Q: What standard entropy has been measured for Cd (distorted hcp, 298 K)?
A: 51.8 J/(mol K).

Task: give the experimental result for CuS (298 K).
Answer: standard entropy 67 J/(mol K)

Q: What standard entropy has been measured for Ag3AsS3 (R3c, proustite, 298 K)?
A: 302.6 J/(mol K).

Task: give the experimental result for W (Im-3m, bcc, 298 K).
Answer: standard entropy 32.66 J/(mol K)

Task: give the experimental result for AgI.
Answer: standard entropy 115.53 J/(mol K)

Q: What standard entropy has been measured for NiCl2 (298.15 K)?
A: 97.65 J/(mol K).

Task: give the experimental result for CaSO4 (298 K).
Answer: standard entropy 105.3 J/(mol K)

Task: give the experimental result for WOCl4 (298 K).
Answer: standard entropy 173 J/(mol K)

Task: give the experimental result for NbB2 (298 K).
Answer: standard entropy 37.66 J/(mol K)

Q: What standard entropy has been measured for Ag2CO3 (298 K)?
A: 167.3 J/(mol K).

Task: give the experimental result for Ag2CO3 (298 K).
Answer: standard entropy 167 J/(mol K)

Task: give the experimental result for AsS (realgar (β), 298 K).
Answer: standard entropy 63.5 J/(mol K)